Experiment gives GaMgMnO4 (Fd-3m, cubic spinel, 298 K) a unit cell of a = 8.35 Å.

Experiments find that SiC (R3m, 87R) has a unit cell of a = 3.08 Å, c = 219.1 Å.

Experiment gives La3Ni2B2N3 (tetragonal) a unit cell of c = 20.56 Å.

Experiment gives Mn3ZnC (perovskite-type) a unit cell of a = 3.92 Å.

Experiments find that Si (99.97% purity) has a unit cell of a = 5.43 Å.

Experiment gives Na2CrOH(CrO4)2 (powder) a unit cell of a = 8.52 Å, b = 6 Å, c = 7.54 Å.

Experiment gives ZnO (P63mc, film, wurtzite, sputtered 200 nm film on glass, strained, from (002) peak) a unit cell of c = 5.22 Å.

Experiments find that EuLu2S4 (I-43d, powder, Th3P4 type) has a unit cell of a = 8.4 Å.